Values from experiment

Task: give the experimental result for Mg0.84Fe0.16SiO3 (orthorhombic).
Answer: elastic constant C33 206 GPa

Task: give the experimental result for LiNbO3 (constant field).
Answer: elastic constant C33 245 GPa

Q: What elastic constant C33 has been measured for NaBi(MoO4)2 (scheelite type)?
A: 88 GPa.

Q: What elastic constant C33 has been measured for Al2O3 (R-3c, corundum, adiabatic)?
A: 502 GPa.

Task: give the experimental result for Al2O3 (sapphire).
Answer: elastic constant C33 498 GPa

Q: What elastic constant C33 has been measured for Ba2NaNb5O15 (orthorhombic 2mm)?
A: 135 GPa.

Task: give the experimental result for Cd (P63/mmc, hcp).
Answer: elastic constant C33 51 GPa

Q: What elastic constant C33 has been measured for Zr (P63/mmc, α (hcp), adiabatic, 298 K)?
A: 165 GPa.